Measurements on CaWO4 (along c) yield a linear thermal expansion coefficient of 22 10⁻⁶/K. By experiment, one obtains for Al6Si2O13 (mullite, average of a, b and c axes, 573 to 1273 K) a linear thermal expansion coefficient of 5.6 10⁻⁶/K.